compound, source, piezoelectric coefficient d23 [pC/N]
Li2SO4(H2O) (monoclinic), measured, 1.7